Measured properties

| composition | elastic constant C44 [GPa], measured |
|---|---|
| Na (bcc, 150 K) | 5.9 |
| Ag (cubic, adiabatic, 298 K) | 46 |